Experimental results

formula, source, refractive index
"Y3Al5O12 (Ia-3d, at 1000 nm, garnet, doped with 1 at.% Nd)", experimental, 1.82
"InSb (at 62 nm, 300 K)", experimental, 1.17
"CaF2 (at 5000 nm, approximate value, at 2000 cm-1, 298 K)", experimental, 1.4
"CaF2 (Fm-3m, at 266 nm, fluorite, 300 K)", experimental, 1.4621
"MgF2 (at 1000 nm, along c)", experimental, 1.385
"SiO2 (at 630 nm, in the basal plane)", experimental, 1.546
"CsI (at 540 nm, Tl-doped)", experimental, 1.8
"Al4Ta3O13(OH) (at 589 nm, simpsonite, along c)", experimental, 2.025
"NaAlCO3(OH)2 (at 589 nm, greatest principal value)", experimental, 1.596
"NaAl2Si3AlO10(OH)2 (at 589 nm, paragonite, greatest principal value)", experimental, 1.605
NdP5O14 (P21/c), experimental, 1.62
"KAlSi3O8 (at 589 nm, orthoclase, mean of principal indices)", experimental, 1.523